Reported measurements

## Mn (A6, 293 K)
Measured results
unit cell: a = 3.77 Å

## NaNbO3 (powder, R orthorhombic, Pmmn, 2x6x2, 713 K)
Measured results
unit cell: a = 7.854 Å, b = 23.546 Å, c = 7.857 Å

## CaHo0.5Nb0.5O3 (monoclinic perovskite)
Measured results
unit cell: a = 4.02 Å, b = 4.02 Å, c = 4.02 Å

## Ge2CuP3 (zinc blende type, cubic, disordered metal atoms)
Measured results
unit cell: a = 5.375 Å

## SiO2 (P213, high-cristobalite, high-temperature form)
Measured results
unit cell: a = 7.12 Å

## BaLi2P2O7
Measured results
unit cell: a = 7.078 Å, b = 12.164 Å, c = 13.856 Å

## Fe (γ)
Measured results
unit cell: a = 3.65 Å

## Zn0.97Ni0.03O (P63mc, film, wurtzite, nominal Ni content)
Measured results
unit cell: a = 3.237 Å, c = 5.188 Å

## K2WO4 (monoclinic)
Measured results
unit cell: a = 12.39 Å, b = 6.105 Å, c = 7.56 Å

## Tl2AlF5 (Tl2AlF5 type, C2_122 setting, chain along a)
Measured results
unit cell: a = 7.46 Å, b = 10.06 Å, c = 8.24 Å

## ZnIn2S4 (polytype XII_a)
Measured results
unit cell: c = 148.08 Å

## MnVO3 (triclinic ilmenite (phase I))
Measured results
unit cell: a = 5.072 Å, b = 5.55 Å, c = 5.023 Å

## Ba (bcc)
Measured results
unit cell: a = 5.015 Å

## Ag3Al (Im-3m, β, A2, high-temperature phase)
Measured results
unit cell: a = 3.24 Å

## Ni1.75Fe0.5Ge0.75O4 (Fd-3m, spinel)
Measured results
unit cell: a = 8.25 Å

## ZnI2 (I41/acd)
Measured results
unit cell: a = 12.284 Å, c = 23.583 Å

## H2SeO4(H2O) (orthorhombic)
Measured results
unit cell: a = 8.496 Å, b = 10.453 Å, c = 9.131 Å

## Bi (rhombohedral)
Measured results
unit cell: a = 4.55 Å, c = 11.862 Å

## VAl3 (I4/mmm, TiAl3 type (D0_22), face-centred F4/mmm cell)
Measured results
unit cell: a = 5.33 Å, c = 8.3 Å

## Zr0.0108U0.9892Be13
Measured results
unit cell: a = 10.253 Å

## TiP2O7 (K6_1 type)
Measured results
unit cell: a = 7.8 Å

## AgAuTe4 (monoclinic)
Measured results
unit cell: a = 8.958 Å, b = 4.489 Å

## Bi2Sr2Ca2Cu3O10 (pseudotetragonal, ideal composition, superstructure cell)
Measured results
unit cell: a = 5.4 Å, b = 27 Å, c = 36.8 Å

## Pb9Te2O13(OH)(NO3)3 (tetragonal)
Measured results
unit cell: a = 12.727 Å, c = 14.51 Å

## Ba(Sc0.5Sb0.5)O3 (perovskite, (NH4)3FeF6 structure)
Measured results
unit cell: a = 8.197 Å

## KMg(H2O)6Br3 (perovskite, distorted perovskite, multiple cell)
Measured results
unit cell: a = 13.59 Å, b = 6.8 Å, c = 6.8 Å

## V0.5Ti0.49Mo0.01 (β, bcc)
Measured results
unit cell: a = 3.155 Å

## Yb0.991Fe4Sb12 (Im-3, filled skutterudite)
Measured results
unit cell: a = 9.156 Å

## RbPb2Bi3Te7 (orthorhombic)
Measured results
unit cell: a = 4.435 Å, b = 32.71 Å, c = 12.673 Å

## Ag8SiS6 (orthorhombic)
Measured results
unit cell: a = 15.043 Å

## MnFe0.6Ga1.4O4 (Fd-3m, spinel)
Measured results
unit cell: a = 8.475 Å

## HAuCl4(H2O)4 (monoclinic)
Measured results
unit cell: a = 14.5 Å, b = 11.6 Å, c = 15 Å